Measured properties

Xe (solid) by measurement -> melting point 161.1 K
TaF5 (monoclinic) by measurement -> melting point 369 K
Pu (ε, bcc) by measurement -> melting point 914 K
O3 (solid) by measurement -> melting point 80.15 K
GdI3 (β) by measurement -> melting point 1204 K
NaCl by measurement -> melting point 1081 K
H2O (ice, freezing point, IPTS-68 scale) by measurement -> melting point 273.15 K
NbCl5 by measurement -> melting point 483 K
Bi by measurement -> melting point 544.4 K
TeCl4 (molecular lattice) by measurement -> melting point 497 K
Fe3O4 (β) by measurement -> melting point 1870 K
YF3 (hexagonal) by measurement -> melting point 1428 K
ThO2 (Fm-3m, fluorite) by measurement -> melting point 3520 K
MgO by measurement -> melting point 3220 K
Li by measurement -> melting point 453 K
Ti2O3 by measurement -> melting point 2128 K
Al2Te3 by measurement -> melting point 1163 K
MnTe by measurement -> melting point 1430 K
U by measurement -> melting point 1407 K
La2Si2O7 (monoclinic, incongruent) by measurement -> melting point 2020 K
K2CO3 (monoclinic) by measurement -> melting point 1173 K
K by measurement -> melting point 335 K
BiCl3 by measurement -> melting point 506.7 K
Y by measurement -> melting point 1803 K
BeO (ceramic, hot-pressed, 95% dense) by measurement -> melting point 2843 K
Rb (bcc) by measurement -> melting point 311.5 K
Cu2S (Aem2, α) by measurement -> melting point 1393 K
GaSb by measurement -> melting point 980 K
H2O (ice, given as freezing point of water) by measurement -> melting point 273.15 K
BaO (cubic) by measurement -> melting point 2286 K
KF (cubic) by measurement -> melting point 1131 K
Eu by measurement -> melting point 1096 K